Ta (metal, not powder, 293 K) | lab-measured | density 17 g/cm³
CuSbS2 (Pnma, chalcostibite) | lab-measured | density 5 g/cm³